CaB2Si2O8 (at 589 nm, danburite, greatest principal value) by measurement -> refractive index 1.64
FeZr(PO4)2(H2O)4 (P21/c, at 589 nm, mahlmoodite, ordinary index, optically uniaxial, in the basal plane) by measurement -> refractive index 1.652